Table 5. Band gap of some solids
Material	Eg (eV)
NbNi2Sn	0
niobium pentachloride (NbCl5)	2.7